Measured properties

InP (25 g load, orientation-dependent) by measurement -> Knoop hardness 535 kgf/mm²
C (Fd-3m, diamond, 100 g load, typical value) by measurement -> Knoop hardness 7000 kgf/mm²
TiO2 by measurement -> Knoop hardness 1100 kgf/mm²
TiN by measurement -> Knoop hardness 2000 kgf/mm²
Al2O3 (R-3c, corundum, ruby (Cr-doped), Verneuil, indenter axis parallel to c, before thermal treatment, along c) by measurement -> Knoop hardness 2900 kgf/mm²
TiC (face centered cubic, 1153 K) by measurement -> Knoop hardness 400 kgf/mm²
B4C (100 g load, average) by measurement -> Knoop hardness 2800 kgf/mm²
Al2O3 (R-3c, corundum) by measurement -> Knoop hardness 2020 kgf/mm²
SiC (100 g load, average) by measurement -> Knoop hardness 2500 kgf/mm²
SiC (β) by measurement -> Knoop hardness 2880 kgf/mm²
W by measurement -> Knoop hardness 490 kgf/mm²
SiO2 (quartz) by measurement -> Knoop hardness 850 kgf/mm²